Reported measurements

When (NH4)4Th(SO4)4(H2O)2 (middle principal value) is measured, the refractive index is 1.6. Researchers measured CaMgSi2O6 (at 589 nm, diopside, middle principal value) and found that its refractive index is 1.7. Researchers measured ZnSe (mid-range infrared, rounded) and found that its refractive index is 2.4. When Nd2O3 (film, approximate) is measured, the refractive index is 2. Researchers measured Zn(ClO4)2(H2O)6 (P6/mmm, at 589 nm, greatest principal value) and found that its refractive index is 1.5. When BeAl2O4 (Pnma, at 700 nm, chrysoberyl, Cr-doped (alexandrite), greatest principal value) is measured, the refractive index is 1.7. Researchers measured PbCO3 (Pnma, at 589 nm, cerussite, middle principal value) and found that its refractive index is 2.1. Researchers measured NaBF4 (at 589 nm, greatest principal value) and found that its refractive index is 1.3. Researchers measured NaCa2Al5Si5O20(H2O)6 (at 589 nm, thomsonite, least principal value) and found that its refractive index is 1.5. Researchers measured KH2PO4 (at 366.288 nm, along c) and found that its refractive index is 1.5. When AlF3 (at 589 nm, middle principal value) is measured, the refractive index is 1.4. When Mg2Al2SiO5(OH)4 (P6, at 589 nm, amesite, natural twinned crystal, strain biaxiality, least principal value) is measured, the refractive index is 1.6.